Experimental results

composition & method & heat capacity [cal/(mol K)] \\
\hline
TeO2 (298 K) & experiment & 15.89 \\
SrCO3 (strontianite, 298 K) & experiment & 19.46 \\
P (red, triclinic, 298 K) & experiment & 5.07 \\
SmN (293 K) & experiment & 10.866 \\
WO3 (300 K) & experiment & 18.3 \\
Si (amorphous, mean over a temperature interval centred on T, 300 K) & experiment & 5.08 \\
CuFe2O4 (298 K) & experiment & 35.463 \\
V (298 K) & experiment & 5.8 \\
MoS2 (P63/mmc, molybdenite) & experiment & 15.19 \\
CdSO4(H2O)1 (298 K) & experiment & 32.16 \\
Cr (bcc, 298 K) & experiment & 5.55 \\
La2(MoO4)3 (273 to 307 K) & experiment & 86 \\